Experimental results

When CsBr is measured, the melting point is 627 °C.